Experimental results

By experiment, one obtains for HoBa2Cu3O7 (nominal O7) a unit cell of a = 3.85 Å.

Measurements on Ni yield a unit cell of a = 3.5 Å.

By experiment, one obtains for Au2NiZn (Pm-3m, powder, AuCu3 type, quenched from 800 C, high-temperature phase) a unit cell of a = 3.9 Å.

Measurements on FeSn (P6/mmm, B35) yield a unit cell of a = 5.31 Å, c = 4.45 Å.

Measurements on AgBiS2 (α (cubic, high-temperature form), quenched high-temperature phase) yield a unit cell of a = 5.64 Å.

Measurements on Zr (Im-3m, β, bcc) yield a unit cell of a = 3.62 Å.

By experiment, one obtains for CeIn3 (powder, graphical extrapolation to 293 K, 293 K) a unit cell of a = 4.69 Å.

By experiment, one obtains for Ti3P (I-4, Fe3P type) a unit cell of c = 5.02 Å.

Measurements on Ni5P4 (P63mc, Ni5P4 type, annealed at 700 C, with NiP2) yield a unit cell of a = 6.79 Å.

Measurements on Bi6Pb4S9Se4 (weibullite) yield a unit cell of a = 18.07 Å, b = 4.05 Å, c = 17.57 Å.

Measurements on NH4Cl (CsCl structure) yield a unit cell of a = 3.87 Å.

Measurements on CaAl2(PO4)2(OH)2 (gatumbaite) yield a unit cell of a = 6.91 Å, b = 5.09 Å, c = 10.76 Å.

Measurements on LaOs2 (Fd-3m, C15) yield a unit cell of a = 7.74 Å.

Measurements on Te yield a unit cell of a = 4.46 Å, c = 5.92 Å.

By experiment, one obtains for Cd (hcp, 298 K) a unit cell of a = 2.98 Å, c = 5.62 Å.

Measurements on Ca5(Si3O8(OH))2 (clinotobermorite 9 Å, MDO1 polytype) yield a unit cell of a = 11.16 Å, b = 7.3 Å, c = 18.78 Å.

Measurements on CsPbCl3 (Pm-3m, cubic) yield a unit cell of a = 5.61 Å.

Measurements on Ca5Si6O17(H2O)5 (clinotobermorite-1A (MDO2), triclinic, C-centred triclinic cell) yield a unit cell of a = 11.27 Å, b = 7.34 Å, c = 11.47 Å.

Measurements on CeCl3(H2O)7 (triclinic Delauny cell, Z=2, 298 K) yield a unit cell of a = 8.2 Å, b = 10.43 Å, c = 7.98 Å.

Measurements on Li6P6O18(H2O)5 yield a unit cell of a = 9.49 Å, b = 8.07 Å, c = 7.81 Å.

Measurements on ZnS (F-43m, sphalerite, 298 K) yield a unit cell of a = 5.41 Å.

Measurements on Mn7O13(H2O)5 (δ-MnO2, hexagonal) yield a unit cell of a = 2.84 Å, c = 7.27 Å.

Measurements on Ni0.63Ge0.37 (P63/mmc, NiAs type) yield a unit cell of c = 5 Å.

By experiment, one obtains for Pb4Sb6S13 (robinsonite, triclinic) a unit cell of c = 3.98 Å.